magnesium phosphide
Band gap: 1.6 eV

osmium diphosphide (OsP2)
Band gap: 1.2 eV